{"formula": "BN (polycrystal, cubic, bulk, 100 nm indent depth)", "source": "measured", "Young's modulus [GPa]": 850}
{"formula": "CaMgSi2O6 (diopside)", "source": "measured", "Young's modulus [GPa]": 160.3}
{"formula": "Si3N4 (amorphous, film, PECVD)", "source": "measured", "Young's modulus [GPa]": 137}
{"formula": "B (fiber)", "source": "measured", "Young's modulus [GPa]": 380}
{"formula": "Si (film, polysilicon, 3.5 um thick)", "source": "measured", "Young's modulus [GPa]": 168}
{"formula": "BaTiO3 (ceramic, poled)", "source": "measured", "Young's modulus [GPa]": 118}
{"formula": "Cu (polycrystal, rolled oxygen-free copper foil)", "source": "measured", "Young's modulus [GPa]": 118}
{"formula": "SiC (ceramic, hot-pressed armor grade SiC-N, mixed 6H, 15R, 3C polytypes)", "source": "measured", "Young's modulus [GPa]": 452}
{"formula": "Cu (oxygen-free copper, 99% Cu)", "source": "measured", "Young's modulus [GPa]": 120}
{"formula": "Re (P63/mmc, hcp (A3))", "source": "measured", "Young's modulus [GPa]": 465.82}
{"formula": "YBa2Cu3O7 (in the basal plane)", "source": "measured", "Young's modulus [GPa]": 182}
{"formula": "CsBr (polycrystal, cubic, polycrystal average from single-crystal data, 293 K)", "source": "measured", "Young's modulus [GPa]": 23}
{"formula": "Al2O3 (along c, 293 K)", "source": "measured", "Young's modulus [GPa]": 460}
{"formula": "Co (α (hcp))", "source": "measured", "Young's modulus [GPa]": 211}
{"formula": "W ((111) face, in-plane modulus of (111) plane, from elastic compliances)", "source": "measured", "Young's modulus [GPa]": 394}
{"formula": "TiAl3 (I4/mmm, DO22)", "source": "measured", "Young's modulus [GPa]": 200}
{"formula": "Al (film, 1 um film, annealed at 400 C, wrinkled)", "source": "measured", "Young's modulus [GPa]": 64}
{"formula": "Pt (298 K)", "source": "measured", "Young's modulus [GPa]": 166.71}
{"formula": "Cu (220 K)", "source": "measured", "Young's modulus [GPa]": 132}
{"formula": "SiO2 (alpha quartz)", "source": "measured", "Young's modulus [GPa]": 95.6}
{"formula": "Al (99.5% pure, 533 K)", "source": "measured", "Young's modulus [GPa]": 58.45}
{"formula": "K0.5Na0.5NbO3", "source": "measured", "Young's modulus [GPa]": 104}
{"formula": "Al (polycrystal, 533 K)", "source": "measured", "Young's modulus [GPa]": 58.6}
{"formula": "MgO", "source": "measured", "Young's modulus [GPa]": 316}
{"formula": "Pb (low reliability, 293 K)", "source": "measured", "Young's modulus [GPa]": 15.7}
{"formula": "Be2C (ceramic, hot pressed, 92% dense, 90-96% pure, 1089 K)", "source": "measured", "Young's modulus [GPa]": 241}
{"formula": "TlCl0.7Br0.3", "source": "measured", "Young's modulus [GPa]": 24}
{"formula": "Be (polycrystal, grade I-70H)", "source": "measured", "Young's modulus [GPa]": 289}
{"formula": "Ni80P20 (amorphous)", "source": "measured", "Young's modulus [GPa]": 109}
{"formula": "C (pyrolytic carbon, typical value, varies with heat treatment)", "source": "measured", "Young's modulus [GPa]": 35}
{"formula": "Fe (α, along [100])", "source": "measured", "Young's modulus [GPa]": 130}
{"formula": "Au (bulk)", "source": "measured", "Young's modulus [GPa]": 82}